Laboratory data

Ca3Al2O6 (293 K) was studied experimentally, and its density equals 3 g/cm³.
Ca(VO)(Si4O10)(H2O)4 (Pnma, cavansite, calculated from X-ray cell) was studied experimentally, and its density equals 2.3 g/cm³.